The gap of Ni0.3333TiS2 is 0 eV, as it is metallic.

The gap of NiPS₃ is approximately 1.6 eV.